Reported measurements

In the laboratory, Ag2S (β, cubic) shows a density of 7.08 g/cm³.

In the laboratory, Po (one allotrope, not named, 293 K) shows a density of 9.3 g/cm³.

According to lab measurements, Ca14GaP11 (tetragonal, X-ray density) has a density of 2.641 g/cm³.

In the laboratory, NiAs2 (Pbca, pararammelsbergite) shows a density of 7.12 g/cm³.

In the laboratory, Ca5Si6O16(OH)2 (9 Å tobermorite (riversideite), orthorhombic) shows a density of 2.6 g/cm³.

In the laboratory, CoBr2(NH3)6 (298 K) shows a density of 1.871 g/cm³.

According to lab measurements, CaO (1200 K) has a density of 3.234 g/cm³.

According to lab measurements, K2CuCl4(H2O)2 (mitscherlichite) has a density of 2.41 g/cm³.

In the laboratory, TlGa(SO4)2(H2O)12 (alum) shows a density of 2.48 g/cm³.

According to lab measurements, AcOBr (tetragonal) has a density of 7.89 g/cm³.

In the laboratory, MnO2 (P42/mnm, pyrolusite, natural mineral, typical average) shows a density of 5.06 g/cm³.

In the laboratory, Co2SiO4 (Fd-3m, γ (spinel), 296 K) shows a density of 5.173 g/cm³.

According to lab measurements, SrCO3 (strontianite, natural mineral, specific gravity) has a density of 3.7 g/cm³.

In the laboratory, CaTiO3 (Pnma, perovskite, orthorhombic Pbnm, from unit cell) shows a density of 4.044 g/cm³.

In the laboratory, Co(OH)3 shows a density of 4.46 g/cm³.

In the laboratory, Al (specific gravity 60/60 F, 289 K) shows a density of 2.702 g/cm³.

According to lab measurements, LiIO3 (hexagonal, point group 6) has a density of 4.49 g/cm³.

In the laboratory, Zn4(PO4)2(OH)2(H2O)3 (spencerite) shows a density of 3.14 g/cm³.

According to lab measurements, Cr2S3 (rhombohedral) has a density of 3.922 g/cm³.

In the laboratory, ZnWO4 (monoclinic) shows a density of 7.8 g/cm³.

In the laboratory, H8Si8O12 (293 K) shows a density of 1.88 g/cm³.

According to lab measurements, N2O4 (solid, 78 K) has a density of 1.979 g/cm³.

In the laboratory, Mn (β (A13)) shows a density of 7.24 g/cm³.

According to lab measurements, ZrSiO4 (zircon, natural gem, golden-brown, Burma) has a density of 4.711 g/cm³.

In the laboratory, CdAl2Se4 (I-4, direct experimental density, not x-ray) shows a density of 4.5 g/cm³.

In the laboratory, W (288 to 293 K) shows a density of 19.1 g/cm³.

According to lab measurements, CuFeS2 (chalcopyrite) has a density of 4.09 g/cm³.

In the laboratory, Lu3Al5O12 (theoretical density) shows a density of 6.739 g/cm³.

In the laboratory, TiB2 (polycrystal, purity > 98%, 1773 K) shows a density of 4.322 g/cm³.

In the laboratory, Al2O3 (ceramic, 99.9% pure) shows a density of 3.9 g/cm³.

According to lab measurements, Cr2O3 (rhombohedral) has a density of 5.25 g/cm³.

In the laboratory, NaY3SiS7 (hexagonal) shows a density of 3.821 g/cm³.